Reported measurements

MnS (Fm-3m, NaCl structure) by measurement -> elastic constant C11 143 GPa
NiAl (Pm-3m, B2, 1273 K) by measurement -> elastic constant C11 182 GPa
HgTe (300 K) by measurement -> elastic constant C11 54.1 GPa
Co2SiO4 (400 K) by measurement -> elastic constant C11 304 GPa
InSb (F-43m, zincblende, 300 K) by measurement -> elastic constant C11 64.72 GPa
TiO2 (P42/mnm, rutile) by measurement -> elastic constant C11 267.4 GPa
Dy (P63/mmc, α, hcp, 300 K) by measurement -> elastic constant C11 73 GPa
MgAl7O11.5 (Fd-3m, spinel, 298 K) by measurement -> elastic constant C11 300.5 GPa
H2O (ice, adiabatic, artificial ice, corrected to -16 C, 257 K) by measurement -> elastic constant C11 13.21 GPa
NaCl (halite, 298 K) by measurement -> elastic constant C11 49.11 GPa
Y3Ga5O12 by measurement -> elastic constant C11 287 GPa
AgCl (230 K) by measurement -> elastic constant C11 63.55 GPa